Band gap
- palladium diselenide (PdSe₂): 0.4 eV
- Cu₂BaGeSe₄: 1.88 eV